Measured properties

In the laboratory, Ca(UO2)2Si6O15(H2O)5 (P2/c, at 589 nm, haiweeite, Haiwee reservoir specimen, least principal value) shows a refractive index of 1.571. According to lab measurements, PbO2 (P42/mnm, at 671 nm, plattnerite, nearly opaque, no birefringence seen) has a refractive index of 2.3.